Values from experiment

CePt2 | measured | Curie-Weiss temperature 5 K
V2O3 (powder, metallic state, below 400 K) | measured | Curie-Weiss temperature -600 K
Fe (little V added to suppress gamma phase, fit above 900 C) | measured | Curie-Weiss temperature 1101 K
PbMn0.5Nb0.5O3 (perovskite) | measured | Curie-Weiss temperature 65 K